As measured, P2Se3 is found to have a melting point of 245 °C.
As measured, Lu2O3 is found to have a melting point of 2400 °C.
As measured, Br (solid) is found to have a melting point of -8.25 °C.
AlPO4 (approximate value) was studied experimentally, and its melting point equals 2000 °C.